Laboratory data

[measured] BeO (tetragonal, rutile-like, high-temperature phase, above 2050-2150 C): unit cell = c = 2.74 Å
[measured] Ta4Fe4Si7 (I4/mmm, Co4Zr4Ge7 type): unit cell = a = 12.591 Å, c = 4.976 Å